compound, source, piezoelectric coefficient d11 [pC/N]
HgS, experimental, 19.1
"SiO2 (α-quartz, left-handed quartz)", experimental, 2.3